Reported measurements

BaO (Fm-3m, rock salt, adiabatic, Hill average of single-crystal constants, 298 K) by measurement -> transverse speed of sound 2.43 km/s
Cu (along [100], 293 K) by measurement -> transverse speed of sound 2.9 km/s
Si (cubic) by measurement -> transverse speed of sound 5.3 km/s
Nb3Sn (24.5 at.% Sn, along [001], 4.2 K) by measurement -> transverse speed of sound 1.737 km/s
Mg3Al2Si3O12 (Ia-3d, pyrope, isotropic average from elastic moduli, 298 K) by measurement -> transverse speed of sound 5.02 km/s
Fe by measurement -> transverse speed of sound 3.25 km/s
Cu (quasi-isotropic, 298 K) by measurement -> transverse speed of sound 2.246 km/s
MgSiO3 (pyroxene (enstatite)) by measurement -> transverse speed of sound 4.87 km/s
C (Fd-3m, diamond, along [-4 1 10], 298 K) by measurement -> transverse speed of sound 11.44 km/s
Mg2SiO4 (forsterite, displacement along [100], along [001]) by measurement -> transverse speed of sound 5.029 km/s
NaCl (isotropic average from single-crystal constants, 300 K) by measurement -> transverse speed of sound 2.61 km/s
Na0.47Ca0.53Al1.53Si2.47O8 (plagioclase, displacement along [010], along [001]) by measurement -> transverse speed of sound 2.7 km/s